Reported measurements

Task: give the experimental result for Mg(UO2)2(AsO4)2(H2O)10 (P42/n, novacekite II).
Answer: unit cell a = 7.16 Å, c = 20.19 Å

Q: What unit cell has been measured for PbSe (Fm-3m, rock-salt, 300 K)?
A: a = 6.12 Å.

Task: give the experimental result for FeS2 (marcasite).
Answer: unit cell a = 3.4 Å, b = 4.4 Å, c = 5.4 Å

Q: What unit cell has been measured for FePt (P4/mmm, L10, face-centred tetragonal cell)?
A: a = 3.85 Å, c = 3.71 Å.

Task: give the experimental result for Na91.7Si96Al96O384 (Fm-3c, LTA, Linde Type A, dehydrated zeolite).
Answer: unit cell a = 24.555 Å

Task: give the experimental result for BF3(H2O)2 (173 K).
Answer: unit cell a = 5.562 Å, b = 7.334 Å, c = 8.746 Å

Task: give the experimental result for FeSi2 (P4/mmm, α).
Answer: unit cell a = 2.69 Å, c = 5.09 Å

Task: give the experimental result for Na3.7Sn0.8Sb0.2S3.9Br0.1 (tetragonal).
Answer: unit cell a = 13.85 Å, c = 27.606 Å

Q: What unit cell has been measured for NH4Ti2B(PO4)4(H2O) (tetragonal)?
A: a = 6.311 Å, c = 16.365 Å.

Q: What unit cell has been measured for LaCu0.5Al3.5 (I4/mmm, CaZn2Al2 type)?
A: a = 4.309 Å, c = 10.817 Å.

Q: What unit cell has been measured for NdCo4B4 (298 K)?
A: c = 3.816 Å.

Task: give the experimental result for Ca12Al14O32F2 (cubic).
Answer: unit cell a = 11.97 Å

Task: give the experimental result for CeTe (Fm-3m, rocksalt).
Answer: unit cell a = 6.36 Å

Task: give the experimental result for Y3Al5O12 (Ia-3d, powder, garnet, Ce-doped, annealed at 1473 K, crystalline component).
Answer: unit cell a = 12.032 Å

Q: What unit cell has been measured for CsMn4Cl9 (I41/a)?
A: a = 11.62 Å, c = 10.28 Å.

Task: give the experimental result for BaPO3F (BaSO4 type).
Answer: unit cell a = 8.68 Å, b = 5.63 Å, c = 7.28 Å

Task: give the experimental result for MoOCl3 (monoclinic).
Answer: unit cell a = 5.74 Å, b = 13.51 Å, c = 6.03 Å

Task: give the experimental result for Lu (hex).
Answer: unit cell a = 3.51 Å

Task: give the experimental result for Sn (white).
Answer: unit cell a = 5.831 Å, c = 3.176 Å

Q: What unit cell has been measured for Zr (Im-3m, BCC, phase stable above 862 C)?
A: a = 3.609 Å.

Q: What unit cell has been measured for Ca6Al3(OH)18(SO4)1.5(H2O)16.5 (trigonal monosulphate, cooled crystal)?
A: a = 5.741 Å, c = 30.68 Å.

Task: give the experimental result for MnFeGe (MnGeNi type, hexagonal).
Answer: unit cell a = 4.104 Å, c = 5.223 Å

Q: What unit cell has been measured for K2Mo6S6 (P63/m)?
A: c = 4.407 Å.

Task: give the experimental result for NiS (γ, hexagonal).
Answer: unit cell a = 3.43 Å, c = 5.34 Å